Measured properties

RbMnF3 (Pm-3m, cubic perovskite) | measured | Néel temperature 83.08 K
Fe0.5Co0.5Si (P213, B20, helimagnetic ordering temperature, long-period helix) | measured | Néel temperature 38 K
GdNbO4 | measured | Néel temperature 1.67 K
NiBr2 (R-3m, to commensurate antiferromagnetic phase) | measured | Néel temperature 46 K